Reported measurements

[experimental] PbI2 (bulk crystal): band gap = 2.52 eV
[experimental] Cs2PdBr6: band gap = 1.6 eV
[experimental] SiO2 (amorphous, 300 K): band gap = 8.5 eV
[experimental] Al2O3 (amorphous, film): band gap = 6.2 eV
[experimental] PbTe (direct, at L, optical absorption, 298 K): band gap = 0.29 eV
[experimental] Si (thermal gap from slope of intrinsic conductivity, conductivity versus 1/T): band gap = 1.2 eV
[experimental] Si (indirect, X valley minimum, 0 K): band gap = 1.17 eV
[experimental] BaSnO3 (Pm-3m, cubic perovskite, indirect, optical transmission, 297 K): band gap = 2.99 eV
[experimental] SiC (F-43m, 3C, indirect, 298 K): band gap = 2.23 eV
[experimental] HfO2 (film, XPS energy loss): band gap = 5.84 eV
[experimental] TiO2 (Pbca, brookite): band gap = 3.1 eV
[experimental] InSb (approximate, 77 K): band gap = 0.23 eV
[experimental] CuBr (cubic, direct, 300 K): band gap = 2.94 eV
[experimental] CdSe (hexagonal): band gap = 1.8 eV
[experimental] ZnSe: band gap = 2.9 eV
[experimental] CdTe (cubic): band gap = 1.42 eV